## HgTe (290 K)
Experimental results
elastic constant C12: 38 GPa

## NH4H2AsO4 (I-42d, 293 K)
Experimental results
elastic constant C12: 8.6 GPa

## Au
Experimental results
elastic constant C12: 170 GPa

## U (α, adiabatic, 298 K)
Experimental results
elastic constant C12: 47 GPa